[experimental] Sc (P63/mmc, hcp, diffraction, 298 K): Debye temperature = 330 K
[experimental] Cr (from measurements near half the Debye temperature): Debye temperature = 430 K
[experimental] In (fit where Cv is about half the Dulong-Petit value, calorimetric): Debye temperature = 129 K
[experimental] Li2WO4 (uncertainty 40 K, diffraction): Debye temperature = 205 K
[experimental] BP (F-43m, sphalerite, approximate): Debye temperature = 980 K
[experimental] Fe (low-temperature limit, approximate): Debye temperature = 470 K
[experimental] Mg58.5Cu30.5Y11 (amorphous, elastic): Debye temperature = 292.5 K
[experimental] Pr (low-temperature value): Debye temperature = 152 K
[experimental] Al (from heat capacity at T near half the Debye temperature, calorimetric): Debye temperature = 380 K
[experimental] Ce2C3 (diffraction, 296 K): Debye temperature = 344 K
[experimental] Al2O3 (R-3c, corundum, elastic, 298 K): Debye temperature = 1033 K
[experimental] LaIn3 (Grüneisen-Bloch fit to resistivity, resistivity): Debye temperature = 153 K
[experimental] W (Grüneisen-Bloch, from a third of the characteristic temperature up to it, resistivity): Debye temperature = 333 K
[experimental] Bi2Te3 (low-temperature limit, calorimetric): Debye temperature = 155 K
[experimental] Er (hcp (α), 298 K): Debye temperature = 163 K
[experimental] Y (from data between one third of the Debye temperature and the Debye temperature, resistivity): Debye temperature = 215 K